formula	refractive index (experimental)
ZnTe (F-43m, at 10600 nm, zincblende)	2.7
GaSb (F-43m, zincblende, 300 K)	3.82
Na2TiF6 (at 589 nm, in the basal plane)	1.419
KH2PO4 (at 690.7 nm, tetragonal, along c, 298 K)	1.4655